Values from experiment

PrH2.15 (β) by measurement -> Néel temperature 2.5 K
UPdIn (upper of two magnetic transitions) by measurement -> Néel temperature 21 K